Reported measurements

## V3O5 (298 K)
Measured results
formation enthalpy: -1946 kJ/mol

## HgWO4 (298 K)
Measured results
formation enthalpy: -937 kJ/mol

## MgNi2
Measured results
formation enthalpy: -55.2 kJ/mol

## CaSO4(H2O)0.5 (α, coarse-grained, 298 K)
Measured results
formation enthalpy: -1576.7 kJ/mol

## Co3O4
Measured results
formation enthalpy: -918.7 kJ/mol

## KCl (298.15 K)
Measured results
formation enthalpy: -436.75 kJ/mol

## In2Se3 (hexagonal)
Measured results
formation enthalpy: -343 kJ/mol

## MgF2 (sellaite, 298 K)
Measured results
formation enthalpy: -1123.4 kJ/mol

## Na2CrO4 (orthorhombic, 298 K)
Measured results
formation enthalpy: -1342 kJ/mol

## VI3 (298 K)
Measured results
formation enthalpy: -280.33 kJ/mol

## HgS (red form, 298 K)
Measured results
formation enthalpy: -58.2 kJ/mol

## Ca4Al2Fe2O10 (298 K)
Measured results
formation enthalpy: -5066.8 kJ/mol

## CuF2(H2O)2 (C2/m, monoclinic, 298 K)
Measured results
formation enthalpy: -1148 kJ/mol

## MgCO3 (298 K)
Measured results
formation enthalpy: -1095.8 kJ/mol

## HgCl2
Measured results
formation enthalpy: -226 kJ/mol

## K3W2Cl9 (298 K)
Measured results
formation enthalpy: -2355 kJ/mol